Experimental results

Measurements on Fe80P13C7 (amorphous) yield a saturation magnetisation of 1.4 T.